Laboratory data

- CuSO4(H2O)5 (298 K): standard entropy (experimental) 280 J/(mol K)
- Ce3S4 (298 K): standard entropy (experimental) 255.3 J/(mol K)
- NaNCS (rhombic, 298 K): standard entropy (experimental) 113 J/(mol K)
- Na2WO4 (cubic, 298 K): standard entropy (experimental) 161 J/(mol K)
- PuC0.84 (298 K): standard entropy (experimental) 74.8 J/(mol K)
- Be(OH)2 (298 K): standard entropy (experimental) 47 J/(mol K)
- NbO2 (298 K): standard entropy (experimental) 54.52 J/(mol K)
- Pb2SiO4: standard entropy (experimental) 187.02 J/(mol K)